Experimental results

- P (white phosphorus): volume thermal expansion coefficient (experimental) 370 10⁻⁶/K
- NaI (fcc, 283 K): volume thermal expansion coefficient (experimental) 135 10⁻⁶/K
- SiO2 (stishovite, 291 to 873 K): volume thermal expansion coefficient (experimental) 16.4 10⁻⁶/K
- (Mg0.4Fe0.6)2SiO4 (Fd-3m, spinel, in vacuum, from Grüneisen-theory fit to measured volumes, 501 K): volume thermal expansion coefficient (experimental) 23.4 10⁻⁶/K
- Be2SiO4 (phenakite, 298 to 963 K): volume thermal expansion coefficient (experimental) 16.8 10⁻⁶/K
- SiO2 (amorphous, 273 to 353 K): volume thermal expansion coefficient (experimental) 1.29 10⁻⁶/K
- U (α, orthorhombic, 298 to 398 K): volume thermal expansion coefficient (experimental) 45.8 10⁻⁶/K
- Sn (β (white tin, tetragonal), 423 K): volume thermal expansion coefficient (experimental) 80.2 10⁻⁶/K